Laboratory data

According to lab measurements, Ho2Pb(SiS4)2 (powder, from X-ray lattice parameters) has a density of 4.812 g/cm³.

According to lab measurements, Al2(AsO4)(OH)3(H2O)3 (bulachite, calculated from lattice parameters) has a density of 2.55 g/cm³.

In the laboratory, MgB3O3(OH)5(H2O)5 (P21/c, inderite, X-ray density) shows a density of 1.784 g/cm³.

In the laboratory, K(Co(NH3)2(NO2)4) (orthorhombic, 288 K) shows a density of 2.076 g/cm³.

According to lab measurements, Zn3N2 (Ia-3, cubic D5_3 type) has a density of 6.22 g/cm³.

According to lab measurements, Zr(IO3)4 (P4/n, X-ray density) has a density of 4.99 g/cm³.

In the laboratory, MgO (cubic, 298 K) shows a density of 3.579 g/cm³.

According to lab measurements, Be3Al2Si6O18 (beryl (emerald), natural emerald, Cr-bearing with high Fe, median of many samples, 298 K) has a density of 2.71 g/cm³.

According to lab measurements, Al2SiO5 (Pnnm, andalusite) has a density of 3.16 g/cm³.

In the laboratory, Ce(SO4)2 shows a density of 3.9 g/cm³.

According to lab measurements, W (initial density of shock-compression sample) has a density of 19.17 g/cm³.

In the laboratory, FeOOH (lepidocrocite (γ)) shows a density of 4 g/cm³.